Values from experiment

Q: What magnetic order has been measured for TbMn2 (Fd-3m, C15)?
A: antiferromagnetic.

Task: give the experimental result for K2FeF5(H2O) (monoclinic).
Answer: magnetic order antiferromagnetic

Q: What magnetic order has been measured for Ba2Mg2Fe12O22 (Y-type hexagonal ferrite)?
A: ferrimagnetic.

Task: give the experimental result for Fe3Se4 (NiAs type).
Answer: magnetic order ferrimagnetic

Q: What magnetic order has been measured for NiO (f.c.c.)?
A: antiferromagnetic.

Q: What magnetic order has been measured for SmN (film)?
A: ferromagnetic.

Q: What magnetic order has been measured for Fe3C (described as weakly ferromagnetic)?
A: ferromagnetic.

Task: give the experimental result for SmRh2Ge2.
Answer: magnetic order antiferromagnetic

Task: give the experimental result for CePt2Sn2 (polycrystal, monoclinically distorted polycrystal; tetragonal single crystals do not order).
Answer: magnetic order antiferromagnetic

Task: give the experimental result for GdMo6Se8 (R-3, Chevrel phase, rhombohedral).
Answer: magnetic order antiferromagnetic

Task: give the experimental result for CrAs (film, thin film grown on GaAs, structure assumed zincblende).
Answer: magnetic order ferromagnetic

Q: What magnetic order has been measured for La0.7Ba0.2Na0.1MnO3 (powder, rhombohedral perovskite)?
A: ferromagnetic.